SrCdSnSe4
Band gap: 1.54 eV

dicalcium stannate (Ca2SnO4)
Band gap: 5.05 eV

Cu2BaSnS4
Band gap: 1.95 eV

BaZnSnSe4
Band gap: 1.88 eV